{"formula": "BaTiO3 (at 1 kHz, 298 K)", "source": "experimental", "static permittivity": 1070}